KAlSi3O8 (orthoclase, single value for birefringent crystal) by measurement -> refractive index 1.525
MgSiO3 (at 589 nm, enstatite (orthopyroxene), pure end member, greatest principal value) by measurement -> refractive index 1.659
Si (mean value over 1.1-6 um) by measurement -> refractive index 3.5
GaP (at 1600 nm) by measurement -> refractive index 3.05